Measured properties

TiO2 (polycrystal, undoped, annealed in air, diffuse reflectance) | experimental | optical gap 3.0 eV
ZnO (film, direct, Al-doped, sputtered at high oxygen flow, transmission and reflection) | experimental | optical gap 3.32 eV
Ca2Ti2O6 (Fd-3m, film, pyrochlore, optical transmittance) | experimental | optical gap 3.3 eV
ZnO (film, optical absorption, 298 K) | experimental | optical gap 3.28 eV
Ge2Sb2Te5 (amorphous, film, Tauc gap, Tauc plot) | experimental | optical gap 0.7 eV
VO2 (threshold of d-d transitions, semiconducting phase, optical absorption) | experimental | optical gap 0.6 eV
ZnO (powder, direct Tauc plot, phase assigned within multiphase powder, diffuse reflectance Tauc plot) | experimental | optical gap 3.23 eV
GaP (F-43m, zincblende, absorption edge, 300 K) | experimental | optical gap 2.2 eV
SiC (cubic, indirect, exciton band gap (exciton binding energy not added), low temperature, optical absorption edge) | experimental | optical gap 2.39 eV
SbSI (Pnma, paraelectric, optical absorption edge, 300 K) | experimental | optical gap 1.95 eV
Y2O3 | experimental | optical gap 6.0 eV
V2O5 (film, sol-gel film, dried at room temperature, not annealed, optical absorption) | experimental | optical gap 2.49 eV
Mg0.38Zn0.62O (film, hexagonal, Tauc plot, direct, on quartz, optical transmission absorption edge) | experimental | optical gap 4.1 eV
GeTe (amorphous, film, optical absorption, 77 K) | experimental | optical gap 0.8 eV
ZnO (film, direct, undoped, grown at 140 C, transmittance) | experimental | optical gap 3.28 eV
AlSb (indirect, optical absorption edge, 300 K) | experimental | optical gap 1.6 eV
EuSe (absorption edge, optical absorption, 298 K) | experimental | optical gap 1.8 eV
CuFeS2 (I-42d, tetragonal, absorption edge) | experimental | optical gap 0.6 eV
InGaZnO4 (amorphous, film, approximate, In:Ga:Zn = 1:1:1) | experimental | optical gap 3.05 eV
Ag2Se (293 K) | experimental | optical gap 0.15 eV
CdS (film, mixed cubic-hexagonal polytype, chemical bath deposition, heated in 1 torr O2, optical transmission/reflectance) | experimental | optical gap 2.37 eV
SnS (film, orthorhombic, direct, annealed at 573 K, Tauc plot, 298 K) | experimental | optical gap 1.6 eV
TiO2 (powder, unmodified titania, indirect gap assumed in extrapolation, diffuse reflectance) | experimental | optical gap 3.23 eV
CdTe (film, direct, co-sputtered, optical absorption) | experimental | optical gap 1.5 eV
Bi2S2.96Cl0.04 (polycrystal, orthorhombic, Cl-doped, 0.5 mL HCl in synthesis, Kubelka-Munk optical absorption) | experimental | optical gap 1.38 eV
In2O3 (film, direct allowed, 74.3 nm thick, O2 pressure 7E-5 mbar, annealed at 360 C, Tauc plot) | experimental | optical gap 3.62 eV
ZnO (P63mc, film, wurtzite, c-axis oriented on amorphous substrate, UV-VIS spectroscopy) | experimental | optical gap 3.27 eV
TiO2 (I41/amd, anatase, UV-vis DRS) | experimental | optical gap 3.3 eV
Cu2ZnSn(S0.31Se0.69)4 (polycrystal, optical absorption) | experimental | optical gap 1.08 eV
Ge2Sb2Te5 (amorphous, Tauc gap, r = 2, approximate, Tauc plot) | experimental | optical gap 0.7 eV
AgBr | experimental | optical gap 2.6 eV
CdGa2Se4 (I-4, defect chalcopyrite, direct, unpolarized absorption) | experimental | optical gap 2.32 eV